Reported measurements

Experiments find that Co (polycrystal, for Ni, 1409 K) has a diffusion coefficient of 1.3e-11 cm²/s.

Experiments find that Fe (diffusion zone beneath boride layer, for B, 1253 K) has a diffusion coefficient of 1.82e-07 cm²/s.

Experiments find that La0.6Sr0.4Co0.8Ni0.2O3 (tracer, oxygen-deficient (3-delta), pO2 70 kPa, for O, 1073 K) has a diffusion coefficient of 1e-07 cm²/s.

Experiment gives FeO (wustite, tracer, oxygen pressure 1e-12 atm, for Fe, 1280 K) a diffusion coefficient of 7.29e-08 cm²/s.

Experiment gives Li0.138WO3 (amorphous, film, chemical diffusion coefficient, evaporated film, for Li) a diffusion coefficient of 4.9e-12 cm²/s.

Experiment gives U0.99746Co0.00254 (γ (bcc), self-diffusion of U in dilute U-Co solid solution, for U, 1213.05 K) a diffusion coefficient of 2.25e-08 cm²/s.

Experiments find that AgSbS2 (polycrystal, for Sb, 673 K) has a diffusion coefficient of 3e-11 cm²/s.

Experiments find that Co0.9Ga0.0667O (polycrystal, tracer diffusion, 90-95% dense, for Co, 1783 K) has a diffusion coefficient of 2.85e-07 cm²/s.

Experiments find that Li4Ti5O12 (sol-gel sample, for Li) has a diffusion coefficient of 3e-12 cm²/s.

Experiments find that SiC (effective, slow branch, for B, 2073 K) has a diffusion coefficient of 2.5e-13 cm²/s.

Experiment gives Li3Bi (chemical diffusion coefficient (not self-diffusion), maximum within phase's composition range, for Li, 653 K) a diffusion coefficient of 0.0002 cm²/s.

Experiment gives Zr (polycrystal, α, slow component, less favourable grain orientation, for Co, 897 K) a diffusion coefficient of 8.4e-10 cm²/s.